Reported measurements

## Ag3SBr (γ, orthorhombic, 118 K)
Lab-measured results
unit cell: a = 9.423 Å, c = 9.711 Å

## In2S3 (cubic, small cubic cell, Z = 4/3)
Lab-measured results
unit cell: a = 5.37 Å

## Cu2Sn3S7 (monoclinic)
Lab-measured results
unit cell: c = 12.71 Å

## Mn2.6Ga (I4/mmm, film, D0_22, on SrTiO3 (001))
Lab-measured results
unit cell: c = 7.23 Å

## K0.4MoS2 (2H)
Lab-measured results
unit cell: a = 3.204 Å, c = 16.58 Å

## Y(CO3)F (P-62c, bastnäsite)
Lab-measured results
unit cell: c = 9.48 Å

## Ba(Ca0.5U0.5)O3 (perovskite, (NH4)3FeF6 type)
Lab-measured results
unit cell: a = 8.67 Å

## Nd(OH)2Cl (1s monoclinic)
Lab-measured results
unit cell: c = 6.821 Å

## Ba2DyAlO5 (monoclinic)
Lab-measured results
unit cell: a = 7.232 Å, b = 7.398 Å, c = 6.04 Å

## Li (Fm-3m, fcc)
Lab-measured results
unit cell: a = 4.4 Å

## W2B5 (P63/mmc, W2B5 type)
Lab-measured results
unit cell: a = 2.984 Å, c = 13.87 Å

## LaC2 (C11 type)
Lab-measured results
unit cell: a = 3.93 Å, c = 6.56 Å